Experimental results

composition	unit cell (experimental)
Co0.072Cr0.079Cu0.654Fe0.054Ni0.140 (polycrystal, fcc, interdendritic phase in two-phase clad layer, local EDS composition)	a = 3.6 Å